## Cu50Zr50 (amorphous, metallic glass)
Lab-measured results
superconducting temperature: 0.92 K

## Ta9Mo31W5Re35Ru20 (P42/mnm, σ)
Lab-measured results
superconducting temperature: 5.7 K

## TlBa2Ca4Cu5O13 (1245)
Lab-measured results
superconducting temperature: 114 K

## Ir0.96Pt0.04Te2 (P-3m1, CdI2 type, trigonal, approximate, highest in the Pt-doped series)
Lab-measured results
superconducting temperature: 3.2 K

## Al (zero field)
Lab-measured results
superconducting temperature: 1.2 K

## Bi2Sr2CaCu2O8 (film, 2212, zero resistance, film with c = 30.8 A and about 20% of a second 2212 phase, oxygen content not determined)
Lab-measured results
superconducting temperature: 78 K

## Ti0.75Mo0.25 (Im-3m, bcc (β))
Lab-measured results
superconducting temperature: 3.7 K

## K2CsC60 (Fm-3m, fcc)
Lab-measured results
superconducting temperature: 24 K

## Pd2Sn
Lab-measured results
superconducting temperature: 0.41 K

## Sr2RuO4 (approximate)
Lab-measured results
superconducting temperature: 1.4 K

## BiCu (P63/mmc, NiAs type)
Lab-measured results
superconducting temperature: 1.4 K

## Rb2CsC60 (polycrystal)
Lab-measured results
superconducting temperature: 32 K